As measured, Ti7Fe4Ru18B8 (at 5.8 T, 5 K) is found to have a saturation moment per atom of 0.04903 μB.
As measured, NdCo7.2Mn4.8 (I4/mmm, ThMn12 type, spontaneous magnetization, 4.2 K) is found to have a saturation moment per atom of 0.395 μB.
Nd2Fe17C2.5 (R-3m, Th2Zn17 type, C content approximate, 4.2 K) was studied experimentally, and its saturation moment per atom equals 1.63 μB.
Ni (low-temperature saturation value) was studied experimentally, and its saturation moment per atom equals 0.604 μB.